composition, source, unit cell
"Zn0.8Cd1.2SnO4 (Fd-3m, spinel)", experimental, a = 8.98 Å